{"formula": "Ir (in tension)", "source": "experimental", "Young's modulus [GPa]": 510}